Values from experiment

## Si3N4 (ceramic, hot pressed, approximate, 298 K)
Measured results
density: 3.3 g/cm³

## AgPb6.6Sb5.4S15 (chukotkaite, monoclinic, calculated from X-ray cell)
Measured results
density: 6.255 g/cm³

## In2O3 (Ia-3, cubic bixbyite, 298 K)
Measured results
density: 7.17 g/cm³

## MnFe2(PO4)2(OH)2(H2O)6 (P-1, strunzite, measured specific gravity)
Measured results
density: 2.52 g/cm³

## Cu2S
Measured results
density: 5.79 g/cm³

## CuAl2Pb(SO4)2(OH)6 (osarizawaite, calculated from X-ray cell)
Measured results
density: 4.114 g/cm³

## Ba5Si4O12(OH)2 (P4/mnc, X-ray density)
Measured results
density: 4.86 g/cm³

## Na2SO4(H2O)10 (monoclinic, listed as specific gravity)
Measured results
density: 1.464 g/cm³

## C (amorphous, film, diamondlike carbon, sputtered from graphite target, low hydrogen)
Measured results
density: 2.2 g/cm³

## La2S3 (γ)
Measured results
density: 4.93 g/cm³

## K3Sb (cubic, X-ray density)
Measured results
density: 2.59 g/cm³

## Pt0.936Rh0.064 (composition converted from weight percent)
Measured results
density: 20.9 g/cm³

## Ni(ClO3)2(H2O)6 (298 K)
Measured results
density: 2.07 g/cm³

## K2TiF6
Measured results
density: 3.012 g/cm³

## CsICl4
Measured results
density: 3.37 g/cm³

## Al2O3 (corundum, 298 K)
Measured results
density: 4.02 g/cm³